SiC (3C, approximate) by measurement -> band gap 2.4 eV
Nb2O5 (film) by measurement -> band gap 3.5 eV